Values from experiment

When CuSO4(H2O)5 (II) is measured, the formation enthalpy is -2279.7 kJ/mol.

When NaF (298 K) is measured, the formation enthalpy is -575.8 kJ/mol.